Experimental results

compound & method & density [g/cm³] \\
\hline
HfH2 (fct) & experiment & 11.36 \\
Cr (polycrystal, wire) & experiment & 7.2 \\
P (higher of two allotrope values, 293 K) & experiment & 2.3 \\
CdS (greenockite, synthetic) & experiment & 4.82 \\
Pt (298 K) & experiment & 21.7 \\
Ba3Cu1.6Mn0.4Fe24O41 (P63/mmc, ceramic, Z-type hexaferrite, 298 K) & experiment & 5.41 \\
CaCO3 (R-3c, calcite) & experiment & 2.703 \\
CePO4 (P21/c, monazite, from X-ray cell) & experiment & 5.226 \\
SiC (6H) & experiment & 3.2 \\
AlBr3 (298 K) & experiment & 3.2 \\
HgS (cinnabar, 293 to 298 K) & experiment & 8.1 \\
Gd2O2S (ceramic, Pr,Ce,F-doped scintillator) & experiment & 7.3 \\
Pt (293 K) & experiment & 21.3 \\
ZnS (P63mc, wurtzite, synthetic) & experiment & 4.1 \\
CuFeS1.90 (I-42d, chalcopyrite, 298 K) & experiment & 4.0878 \\
Co2F6(H2O)2 & experiment & 2.19 \\
Ni (initial density of shock-compression samples) & experiment & 8.87 \\
Ca(OH)2 (powder) & experiment & 2.211 \\
CaMg2Al(SiAl3O10)(OH)2 (clintonite) & experiment & 3.1 \\
HfBr4 (cubic, theoretical density from lattice) & experiment & 5.09 \\
Ni0.588Fe0.412 (composition converted from weight percent) & experiment & 8.35 \\
MgEr6Ge2S14 (hexagonal, calculated from lattice parameters) & experiment & 5.706 \\
TiBr3 (R-3, rhombohedral) & experiment & 4.24 \\
Re (initial density of shock samples) & experiment & 21.021 \\
Li2O (given as specific gravity) & experiment & 2.013 \\
(BiS)1.2(TiS2)2 (polycrystal) & experiment & 4.57 \\
Na & experiment & 0.965 \\
KAlSiO4 (P63, kalsilite, calculated from X-ray cell) & experiment & 2.619 \\
NiCl2 (298 K) & experiment & 3.51 \\
K (initial density of shock-compression sample) & experiment & 0.86 \\
AgScSe2 (orthorhombic, AgErSe2 type) & experiment & 5.33 \\
Ba(SCN)2(H2O)2 (291 K) & experiment & 2.286 \\